Measured properties

According to lab measurements, HfO2 (film, polycrystalline, mainly monoclinic with some tetragonal and orthorhombic, slightly O-deficient, Hf:O 1:1.86 by RBS, XPS O 1s energy loss) has a band gap of 5.1 eV.
In the laboratory, SiC (F-43m, 3C, absorption and luminescence, 4.2 K) shows a band gap of 2.4 eV.
In the laboratory, CsGeB3O7 (Pna21) shows a band gap of 5.76 eV.
In the laboratory, Ga0.5In0.5P (CuPt-ordered alloy, smallest gap seen, 298 K) shows a band gap of 1.85 eV.
In the laboratory, SiC (F-43m, β (3C, zincblende), excitonic energy gap, 4.2 K) shows a band gap of 2.39 eV.
In the laboratory, GaAs (F-43m, sphalerite, direct, 298 K) shows a band gap of 1.35 eV.
According to lab measurements, BaF2 (direct, from n = 1, 2 exciton series extrapolation, exciton series in ε2, 4.2 K) has a band gap of 10.75 eV.
According to lab measurements, In0.48Ga0.52P (film, disordered, doped 1 to 2 x 10^17 cm-3, lattice matched to GaAs, photoluminescence, 298 K) has a band gap of 1.9 eV.
According to lab measurements, ZnTe (ZnS type, 298 K) has a band gap of 2.15 eV.
In the laboratory, CdS (hexagonal (C6v), direct) shows a band gap of 2.58 eV.
In the laboratory, PbSe (77 K) shows a band gap of 0.18 eV.
In the laboratory, SnS2 (hexagonal) shows a band gap of 2.3 eV.
In the laboratory, FeAs2 (Pnnm, C18) shows a band gap of 0.25 eV.
In the laboratory, Cs2CdGe3Se8 (orthorhombic) shows a band gap of 2.49 eV.
According to lab measurements, InSb (minimum gap) has a band gap of 0.2 eV.
According to lab measurements, KCl has a band gap of 8.69 eV.
According to lab measurements, Sb2S3 (Pnma) has a band gap of 1.88 eV.
According to lab measurements, GaSb (minimum gap, Varshni fit extrapolated to 0 K, 0 K) has a band gap of 0.81 eV.
According to lab measurements, EuS (4f level to conduction band, approximate) has a band gap of 1.6 eV.
In the laboratory, ZnGeP2 shows a band gap of 1.99 eV.
According to lab measurements, BN (F-43m, zincblende, 298 K) has a band gap of 6.36 eV.
In the laboratory, Si (Fd-3m, diamond cubic, indirect, approximate) shows a band gap of 1.1 eV.
In the laboratory, Sn3SbSe2I5 shows a band gap of 1.66 eV.
According to lab measurements, Ba7Sn3S13 (orthorhombic) has a band gap of 3.0 eV.